Reported measurements

composition & method & Curie-Weiss temperature [K] \\
\hline
Pb0.99Mn0.01Te (Curie-Weiss fit with diamagnetic host term) & experiment & -0.8 \\
GdFe2Si2 & experiment & 3 \\
ZnCr2O4 (Fd-3m, spinel) & experiment & -350 \\
Ti0.318Fe0.242Al0.440 & experiment & -10 \\
BaCo2P2 (I4/mmm, ThCr2Si2 type, Curie-Weiss fit 200-300 K, along c) & experiment & -400 \\
Co0.2Zn0.8O (from Curie-Weiss susceptibility) & experiment & -68 \\
Ho2(SO4)3(H2O)8 (Curie-Weiss fit 84.5-284.5 K) & experiment & -7.1 \\
ErAl (Pbcm) & experiment & 25 \\
CrCl2 & experiment & -149 \\
KMnF5 (powder, from 90-295 K data) & experiment & 0 \\
Ce2Mg3(NO3)12(H2O)24 (from millikelvin susceptibility) & experiment & -0.00027 \\
MnAs (P63/mmc, NiAs type, from linear region above about 400 K) & experiment & 285 \\
Co2TiO4 (spinel) & experiment & -177 \\
Rh1.2Ni0.8MnSn (Fm-3m, L2_1 Heusler) & experiment & 352 \\
Fe2(MoO4)3 & experiment & -56 \\
YbNi4B & experiment & -130 \\